Values from experiment

Ti (α, N composition range varies with temperature, for N, 1623 to 1973 K) | measured | diffusion prefactor D0 0.2 cm²/s
Zn0.9915Ag0.0085 (for Zn, 618 to 693 K) | measured | diffusion prefactor D0 0.17 cm²/s
HgTe (for Hg) | measured | diffusion prefactor D0 1.8e-08 cm²/s
Cu2O (for Ag, 1073 to 1323 K) | measured | diffusion prefactor D0 0.006 cm²/s
Au (for Ag, 1046 to 1312 K) | measured | diffusion prefactor D0 0.08 cm²/s
SiC (P63mc, 6H, for B, 2073 to 2523 K) | measured | diffusion prefactor D0 160 cm²/s
NiSb (polycrystal, γ, for Ni, 860 to 1373 K) | measured | diffusion prefactor D0 0.019 cm²/s
Fe (Fm-3m, γ, fully dense, for P, 1553 to 1623 K) | measured | diffusion prefactor D0 28.3 cm²/s
ZnSe (for Cu) | measured | diffusion prefactor D0 1.7e-05 cm²/s
GaAs (undoped, excess As pressure, with Q = 3.3 eV, for Sn) | measured | diffusion prefactor D0 3.2 cm²/s
SiO2 (amorphous, for O2, 1223 to 1351 K) | measured | diffusion prefactor D0 0.00027 cm²/s
Ti0.951Co0.049 (for Ti) | measured | diffusion prefactor D0 0.0141 cm²/s
La0.75Ca0.25CrO3 (polycrystal, perovskite, 50Cr tracer, bulk, in air, for Cr, 1073 to 1273 K) | measured | diffusion prefactor D0 2.04e-10 cm²/s
Tl (P63/mmc, α, for Tl, in the basal plane, 420 to 500 K) | measured | diffusion prefactor D0 0.4 cm²/s
Cu (fcc, for Cu) | measured | diffusion prefactor D0 0.16 cm²/s
Zn0.988Al0.012 (for Zn, in the basal plane) | measured | diffusion prefactor D0 1.56 cm²/s
Fe (Im-3m, α, bcc, interstitial diffusion, for H) | measured | diffusion prefactor D0 0.001 cm²/s
Fe0.8V0.2 (α, chemical diffusion, for V, 1223 to 1523 K) | measured | diffusion prefactor D0 0.71 cm²/s
TiFeH (for H) | measured | diffusion prefactor D0 4.2e-07 cm²/s
Ti (polycrystal, β, first of two listed Arrhenius terms, for Mo, 1173 to 1873 K) | measured | diffusion prefactor D0 0.008 cm²/s
Hf (α, contains 2.1% Zr, for Hf, along c, 1493 to 1883 K) | measured | diffusion prefactor D0 0.86 cm²/s
Te (for Te, along c, 573 to 673 K) | measured | diffusion prefactor D0 130 cm²/s
SiC (P63mc, 6H, fast component, along (001), for Be, 1973 to 2523 K) | measured | diffusion prefactor D0 0.3 cm²/s
Fe85Co15 (polycrystal, for Co, 1233 to 1493 K) | measured | diffusion prefactor D0 1.98 cm²/s